compound, source, density [g/cm³]
"CsBr (Pm-3m, CsCl structure, 293 K)", measured, 4.5
Na3AlF6 (monoclinic), measured, 3